MnV2O4 (tetragonal distorted spinel, non-coplanar, low-temperature phase) by measurement -> magnetic order ferrimagnetic
CeAl0.9Si1.1 by measurement -> magnetic order ferromagnetic